Laboratory data

formula	density (lab-measured) [g/cm³]
Ca5Si6O16(OH)2(H2O)4 (C2221, tobermorite, synthetic, from X-ray cell)	2.58